Experimental results

Al2O3 (R-3c, powder, corundum, isothermal, ruby) by measurement -> bulk modulus 253 GPa
La1.8Sr0.2CuO4 (powder, tetragonal) by measurement -> bulk modulus 135 GPa
KCl (Fm-3m, rock salt, isothermal, 295 K) by measurement -> bulk modulus 17 GPa
PbO (Pbcm, massicot) by measurement -> bulk modulus 23 GPa
Al2SiO5 (P-1, kyanite, isothermal, K' fixed at 4) by measurement -> bulk modulus 193 GPa
Dy (isothermal) by measurement -> bulk modulus 40 GPa
Ni2SiO4 (Fd-3m, powder, γ, spinel, isothermal, assumed K' = 4.0) by measurement -> bulk modulus 223 GPa
Mg (hcp) by measurement -> bulk modulus 34 GPa
ZnO (P63mc, wurtzite, isothermal, Hill average, 293 K) by measurement -> bulk modulus 143 GPa
Ag0.9267Mg0.0733 (298 K) by measurement -> bulk modulus 96 GPa
TiO2 (I41/amd, anatase, K' refined as 4.5) by measurement -> bulk modulus 179 GPa
TiO2 (tetragonal, adiabatic) by measurement -> bulk modulus 215 GPa
GdBa2Cu3O7 (powder, oxygen content 7-δ) by measurement -> bulk modulus 155 GPa
Pb (Fm-3m, fcc, isothermal, 293 K) by measurement -> bulk modulus 42 GPa
BaFe1.39Cr0.61As2 (tetragonal, Birch-Murnaghan fit with B0' = 4.0, 298 K) by measurement -> bulk modulus 57 GPa
Al (from single-crystal elastic constants, 293.2 K) by measurement -> bulk modulus 82 GPa